Reported measurements

Pb(Zn0.3067Nb0.6133Ti0.08)O3 (poled along [111], 298 K) by measurement -> piezoelectric coefficient d31 -29 pC/N
ZnO by measurement -> piezoelectric coefficient d31 -5.1 pC/N
K2.89Li1.55Nb5.11O15 (tetragonal) by measurement -> piezoelectric coefficient d31 -14 pC/N
Pb(Ti0.48Zr0.52)O3 (ceramic, perovskite, tetragonal, poled) by measurement -> piezoelectric coefficient d31 -94 pC/N
BaTiO3 (single-domain, along c) by measurement -> piezoelectric coefficient d31 -33 pC/N
Pb(Mg0.3333Nb0.6667)0.142Zr0.416Ti0.442O3 (ceramic, perovskite, poled ceramic) by measurement -> piezoelectric coefficient d31 -243 pC/N